Laboratory data

formula & method & unit cell \\
\hline
CuAu (Fm-3m, A1) & experiment & a = 3.872 Å \\
SmCo3Ga9 (NdCo3Ga9 type) & experiment & a = 4.116 Å, b = 12.079 Å, c = 17.111 Å \\
Zn (powder) & experiment & a = 2.673 Å, c = 4.965 Å \\
Ti2Rh (I4/mmm, MoSi2 type, alloy with 30 at.% Rh) & experiment & a = 3.06 Å, c = 9.81 Å \\
Sr(Cr0.5Re0.5)O3 (Fm-3m, (NH4)3FeF6 type) & experiment & a = 7.82 Å \\
Ca10(PO4)6F2 (apatite) & experiment & a = 9.367 Å, c = 6.884 Å \\
Hg0.9W0.1Ba2CaCu2O6.2 (1212) & experiment & a = 3.864 Å, c = 12.685 Å \\
InFeZn4O7 (P63/mmc, (1,4)-type) & experiment & a = 3.294 Å, c = 32.99 Å \\